Measured properties

| composition | linear thermal expansion coefficient [10⁻⁶/K], lab-measured |
|---|---|
| W (100 K) | 2.76 |
| U (α, orthorhombic, along [100], 298 to 398 K) | 21.17 |
| Ni3Si (Pm-3m, 300 K) | 9 |
| LaNbO4 (I41/a, tetragonal scheelite-type, average above the monoclinic-tetragonal transition) | 7.1 |
| CoCr2O4 (spinel, mean value) | 7.5 |
| Al2O3 (R-3c, α, along c, 301 to 1079 K) | 9.06 |
| Al2O3 (ceramic, 99% Al2O3 substrate) | 6.8 |
| Be (in the basal plane, 273 to 293 K) | 11.7 |
| KF (Fm-3m, rock-salt) | 31 |
| Se (300 K) | 45.8 |
| Cu3Si | 14.6 |
| Pb (nominal average) | 29.3 |
| BeO (ceramic, 313 to 673 K) | 7.4 |
| Ni (commercially pure) | 13.3 |
| ThO2 (298 to 1773 K) | 10.17 |
| BeO (ceramic, rough typical value) | 8 |